Ho13.5Fe44.5B42 (relative to α-Fe, for Fe, 4.2 K) by measurement -> isomer shift 0.15 mm/s
KAuBr4(H2O)2 (relative to 197Pt/Pt source, for Au, 4.2 K) by measurement -> isomer shift 0.56 mm/s
FeNi (tetrataenite, relative to α-Fe at 295 K; phase in Chinga meteorite, for Fe, 295 K) by measurement -> isomer shift 0.016 mm/s
GdFeO3 (powder, perovskite, relative to alpha-Fe at room temperature; in milled and annealed mixture, for Fe, 298 K) by measurement -> isomer shift 0.35 mm/s
Sb (polycrystal, relative to BaSnO3 source at 100 K, interpolated, for Sb, 100 K) by measurement -> isomer shift -11.42 mm/s
In (relative to alpha-Fe; dilute 57Fe source atoms in this host, sign converted to absorber convention, for Fe, 298 K) by measurement -> isomer shift 0.53 mm/s
Fe2O3 (Ia-3, film, β, bixbyite, relative to iron metal, d site, for Fe, 295 K) by measurement -> isomer shift 0.324 mm/s
K2RuCl6 (relative to Ru metal, for Ru) by measurement -> isomer shift -0.31 mm/s
Na3H2IO6 (127I, relative to I-, for I) by measurement -> isomer shift 0.88 mm/s
Fe(NH3)6Cl2 (relative to Fe metal, single-line component, for Fe, 80 K) by measurement -> isomer shift 1.1 mm/s
NaSb(OH)6 (centre shift relative to SnO2 or CaSnO3 source, source and absorber both at 80 K, for Sb, 80 K) by measurement -> isomer shift 0.5 mm/s
I2Cl4Br2 (129I, relative to ZnTe; at liquid nitrogen temperature; site with coupling +2916 MHz, for I) by measurement -> isomer shift 2.82 mm/s
Ca2.4Th0.6Zr2Fe2.93O12 (I41/acd, tetragonal garnet, relative to alpha-Fe, tetrahedral T2 site, for Fe) by measurement -> isomer shift 0.245 mm/s
OsO2 (69.6 keV line of 189Os, relative to 189Ir metal source, for Os) by measurement -> isomer shift 0.035 mm/s
Ru (powder, relative to Ru metal, for Ru) by measurement -> isomer shift 0 mm/s
Li0.5Mg0.2Cr1.25Fe1.117O4 (ceramic, spinel, against alpha-Fe, octahedral B site, for Fe, 77 K) by measurement -> isomer shift 0.44 mm/s
K2RuCl6 (relative to Ru metal, for Ru, 4.2 K) by measurement -> isomer shift -0.26 mm/s
Co2ZrSn (relative to BaSnO3 source at 4.2 K, for Sn, 4.2 K) by measurement -> isomer shift 1.37 mm/s
SmF3 (relative to 149Eu in EuF3 source, for Sm) by measurement -> isomer shift 0 mm/s
AuMg (relative to Au in Pt (197Au, 77 keV), for Au) by measurement -> isomer shift 3.74 mm/s
SrFe3Cr9O19 (4f1 site, relative to Rh, paramagnetic, for Fe, 295 K) by measurement -> isomer shift 0.25 mm/s
Ru(NH3)5(N2)Cl2 (centre shift relative to Ru metal, for Ru, 4.2 K) by measurement -> isomer shift -0.62 mm/s
Li2.99Ti2.83Fe0.13O7 (Pnma, ramsdellite, vs alpha-Fe; octahedral Fe(II), 7% subspectrum; electrochemically lithiated, for Fe) by measurement -> isomer shift 1.05 mm/s
Fe7S8 (monoclinic pyrrhotite, relative to metallic Fe, 31.1 T sextet, for Fe, 80 K) by measurement -> isomer shift 0.79 mm/s
Fe2O3 (γ, against bcc Fe; A site, for Fe, 300 K) by measurement -> isomer shift 0.18 mm/s
BaFe2Se3 (relative to Fe metal, for Fe, 300 K) by measurement -> isomer shift 0.47 mm/s
Rb2FeF4 (relative to Fe metal, for Fe, 298 K) by measurement -> isomer shift 1.34 mm/s
Fe3O4 (powder, magnetite, spinel, against alpha-Fe, B site, prepared from ferrous chloride, for Fe) by measurement -> isomer shift 0.64 mm/s
YBa2Cu2.95Fe0.05O7 (relative to bcc Fe; component D-1 (Cu1 site); oxygen-loaded at 723 K, oxygen content 7-x, for Fe, 298 K) by measurement -> isomer shift 0.03 mm/s
FeF3 (against metallic iron, for Fe, 296.5 K) by measurement -> isomer shift 0.489 mm/s
SmFe4B4 (R1+eFe4B4 tetragonal (eta phase), relative to iron at room temperature; approximate formula, slight rare-earth excess, for Fe, 300 K) by measurement -> isomer shift 0.023 mm/s
FeWO4 (P2/c, wolframite, relative to Rh matrix, for Fe, 300 K) by measurement -> isomer shift 0.97 mm/s